Reported measurements

[lab-measured] InN (P63mc, wurtzite, at photon energy near the band gap, 298 K): refractive index = 2.9
[lab-measured] FeSiO3 (at 589 nm, clinoferrosilite, middle principal value): refractive index = 1.8
[lab-measured] Na0.2Ca0.8Al1.8Si2.2O8 (at 589 nm, plagioclase (bytownite), least principal value): refractive index = 1.6
[lab-measured] CaAl2Si4O12(H2O)6 (at 589 nm, chabazite): refractive index = 1.5
[lab-measured] Zr(SO4)2(H2O)4 (Fddd, at 589.3 nm, orthorhombic, least principal value): refractive index = 1.6
[lab-measured] GeO2 (at 589 nm, quartz type, greatest principal value): refractive index = 1.7
[lab-measured] HoOF (at 589 nm, tetragonal, middle principal value): refractive index = 1.8
[lab-measured] ZrO2 (at 1529.58 nm, cubic, yttria-stabilised cubic zirconia, 298 K): refractive index = 2.1
[lab-measured] H2O (P63/mmc, at 632.8 nm, ice Ih, 270 K): refractive index = 1.3
[lab-measured] Si (at 410 nm): refractive index = 5.1
[lab-measured] CuO(UO3)(H2O)2 (at 589 nm, vandenbrandite, least principal value): refractive index = 1.8
[lab-measured] HgO (at 550 nm): refractive index = 2.5
[lab-measured] MgAlBO4 (at 589 nm, sinhalite, natural, Sri Lanka, middle principal value): refractive index = 1.7
[lab-measured] Mg3B7O13Cl (at 589 nm, boracite, orthorhombic, middle principal value): refractive index = 1.7
[lab-measured] Au (at 410 nm, 298 K): refractive index = 1.6
[lab-measured] MnO (Fm-3m, at 589 nm, manganosite): refractive index = 2.2